Values from experiment

Mn3Bi (R-3m) was studied experimentally, and its unit cell equals a = 4.49 Å, c = 19.97 Å. Nb0.778Sn0.222 (Pm-3n, powder, A15, annealed at 700 C and quenched) was studied experimentally, and its unit cell equals a = 5.283 Å. As measured, N (cubic) is found to have a unit cell of a = 5.644 Å. As measured, TlSmTe2 (R-3m, α-NaFeO2 type) is found to have a unit cell of a = 4.52 Å, c = 24.24 Å. As measured, BaCeO3 (perovskite) is found to have a unit cell of a = 4.4 Å. As measured, Ca5(PO4)3OH (P63/m, powder, hydroxyapatite, 295 K) is found to have a unit cell of a = 9.418 Å, c = 6.884 Å. As measured, Ti0.3978Al0.6022 (P4/mmm, L1_0) is found to have a unit cell of a = 3.975 Å, c = 4.093 Å. Pr2Pd3Ge5 (powder, U2Co3Si5 type) was studied experimentally, and its unit cell equals a = 10.135 Å, b = 12.091 Å, c = 6.136 Å.